H2O (ice, 193 K) by measurement -> linear thermal expansion coefficient 39.2 10⁻⁶/K
Si3N4 (ceramic, ceramic of bulk density 3.31 g/cm3) by measurement -> linear thermal expansion coefficient 3 10⁻⁶/K
(ZrO2)0.97(Y2O3)0.03 (P42/nmc, polycrystal, tetragonal, 298 to 873 K) by measurement -> linear thermal expansion coefficient 10.1 10⁻⁶/K
TaSi2 (hexagonal, in the basal plane, 293 to 1273 K) by measurement -> linear thermal expansion coefficient 8.9 10⁻⁶/K
Pt (fcc, 293 to 373 K) by measurement -> linear thermal expansion coefficient 9.1 10⁻⁶/K
MgO (powder, coarse-grained sample, 293 K) by measurement -> linear thermal expansion coefficient 10.2 10⁻⁶/K
Pt by measurement -> linear thermal expansion coefficient 10 10⁻⁶/K
LiAlSiO4 (β-eucryptite, mean linear, 293 to 973 K) by measurement -> linear thermal expansion coefficient -9 10⁻⁶/K
YBa2Cu3O6.9 (ceramic, orthorhombic, 323 to 723 K) by measurement -> linear thermal expansion coefficient 11.5 10⁻⁶/K
Ni (600 K) by measurement -> linear thermal expansion coefficient 17 10⁻⁶/K
Tl (P63/mmc, α, 498 K) by measurement -> linear thermal expansion coefficient 30.2 10⁻⁶/K
KI (313 K) by measurement -> linear thermal expansion coefficient 43 10⁻⁶/K